## KNbO3 (orthorhombic (mm2), d33, fundamental 1064 nm where available)
Experimental results
second-harmonic coefficient: -21.9 pm/V

## Ba2NaNb5O15 (d31)
Experimental results
second-harmonic coefficient: -13.2 pm/V

## ZnSe (at 1058 nm, cubic, d36)
Experimental results
second-harmonic coefficient: 26.6 pm/V

## BaB2O4 (at 1313 nm, d22)
Experimental results
second-harmonic coefficient: 1.9 pm/V

## SiO2 (at 1064 nm, α, d11)
Experimental results
second-harmonic coefficient: 0.32 pm/V

## PbTiO3 (tetragonal, d31)
Experimental results
second-harmonic coefficient: 35.3 pm/V

## RbTiOAsO4 (at 1064.2 nm, d31)
Experimental results
second-harmonic coefficient: 1.4 pm/V

## K3Li2Nb5O15 (at 1064.2 nm, tetragonal, d33)
Experimental results
second-harmonic coefficient: 11.2 pm/V